Laboratory data

| compound | Young's modulus [GPa], lab-measured |
|---|---|
| Ti0.66Nb0.34 (polycrystal, cold-worked commercial wire, Cu removed, 4.2 K) | 100 |
| Al2O3 (film, γ, nanocrystalline pulsed-sputtered coating) | 351.8 |
| Ge (diamond structure, along [100], 298 K) | 103 |
| Fe (high-strength wire, along its axis) | 220 |